Laboratory data

Cu3Nb2O8 (ceramic, 95.0% dense) by measurement -> thermal conductivity 6.1 W/(m K)
LiYF4 by measurement -> thermal conductivity 6 W/(m K)
ThB4 (approximate value, 1003 K) by measurement -> thermal conductivity 28 W/(m K)
Al2O3 (ceramic, 1273 K) by measurement -> thermal conductivity 5.815 W/(m K)
Al6Si2O13 (ceramic, mullite) by measurement -> thermal conductivity 4.5 W/(m K)
KCl (sylvite, 298 K) by measurement -> thermal conductivity 6.7 W/(m K)
CdS (impurities at least 1e16 cm-3, along c, 300 K) by measurement -> thermal conductivity 20 W/(m K)
NbB2 (lattice part) by measurement -> thermal conductivity 6.9 W/(m K)
BeO (hexagonal, 500 K) by measurement -> thermal conductivity 200 W/(m K)
Ta (1500 K) by measurement -> thermal conductivity 62 W/(m K)
C (Fd-3m, diamond, type IIa, 300 K) by measurement -> thermal conductivity 2000 W/(m K)
Ba8Ga10Al6Sn30 (clathrate-VIII, 298 K) by measurement -> thermal conductivity 0.72 W/(m K)
KCl (sylvite, natural crystal, 83 K) by measurement -> thermal conductivity 15.9 W/(m K)
Sb (173 K) by measurement -> thermal conductivity 33 W/(m K)
SiC (single crystal or low-porosity sintered, 373 K) by measurement -> thermal conductivity 201 W/(m K)
Al2O3 (ceramic, 99.7% Al2O3, density 3.8 g/cm3, 293 to 373 K) by measurement -> thermal conductivity 18 W/(m K)